TiNi2Al is a metallic conductor, and has no band gap.

BaNi2P2 is a metallic conductor, and has no band gap.